[experimental] Fe2TeO6(H2O)3 (at 589 nm, cuzticite, in the basal plane): refractive index = 2.06
[experimental] LiNbO3 (at 3390 nm, trigonal 3m, along c): refractive index = 2.073
[experimental] (NPF2)3 (at 589 nm, least principal value): refractive index = 1.395
[experimental] K2Zn(SO4)2(H2O)6 (at 431 nm, greatest principal value): refractive index = 1.5073
[experimental] ZnS (at 1060 nm): refractive index = 2.289
[experimental] CaO (at 589 nm, 298 K): refractive index = 1.837
[experimental] Rb2SeO4 (at 671 nm, orthorhombic, middle principal value): refractive index = 1.5504
[experimental] Mg3Si4O10(OH)2 (at 589 nm, talc, single value): refractive index = 1.59
[experimental] CoSO4(H2O)7 (P21/c, at 589 nm, bieberite, synthetic, least principal value): refractive index = 1.4748
[experimental] CaCO3 (at 589 nm, aragonite, greatest principal value): refractive index = 1.685
[experimental] NaAlSi2O6 (polycrystal, at 589 nm, jadeite, natural jade, greatest principal value): refractive index = 1.667
[experimental] Sb2O3 (at 589 nm, listed as 6-coordinated Sb, mean over crystal directions): refractive index = 2.29
[experimental] MgO (at 4000 nm, 295 K): refractive index = 1.668
[experimental] CaAl2O4 (P21/c, at 589 nm, monoclinic, middle principal value): refractive index = 1.654
[experimental] Ti3O5 (at 589 nm, greatest principal value): refractive index = 2.32
[experimental] KAlSi3O8 (P-1, at 589 nm, microcline, middle principal value): refractive index = 1.526
[experimental] KTa0.65Nb0.35O3 (cubic (m3m)): refractive index = 2.29
[experimental] ZnSe (ceramic): refractive index = 2.44
[experimental] PbMoO4 (wulfenite, red light, along c): refractive index = 2.304
[experimental] Si (at 600 nm): refractive index = 3.943
[experimental] C: refractive index = 2.419
[experimental] Y3Al5O12 (at 1000 nm): refractive index = 1.815
[experimental] (NH4)2SO4 (at 589 nm, mascagnite, synthetic, least principal value): refractive index = 1.5209
[experimental] Ni (at 1000 nm, 298 K): refractive index = 2.781
[experimental] SiC (at 435.8 nm, uniaxial polytype, not named, along c): refractive index = 2.7824
[experimental] KBF4 (rhombic, middle principal value): refractive index = 1.325
[experimental] KNO3 (Pnma, at 589 nm, orthorhombic, greatest principal value, 298 K): refractive index = 1.5064
[experimental] SiC (6H): refractive index = 2.67
[experimental] ZnS (at 3000 nm, multispectral grade): refractive index = 2.257
[experimental] FeCr2O4 (at 589 nm, chromite, cubic): refractive index = 2.07
[experimental] LiNbO3 (R3c, at 633 nm, near-stoichiometric, along c): refractive index = 2.19
[experimental] SiO2 (amorphous, at 589.3 nm, fused silica, 293 K): refractive index = 1.458